Reported measurements

- Fe3(PO4)2(H2O)8 (C2/m, vivianite, calculated from X-ray cell): density (lab-measured) 2.71 g/cm³
- PbCl2 (Pnma, C23): density (lab-measured) 5.85 g/cm³
- NaCs2GaP2 (orthorhombic): density (lab-measured) 4.01 g/cm³
- La2S3 (cubic, theoretical density): density (lab-measured) 5.01 g/cm³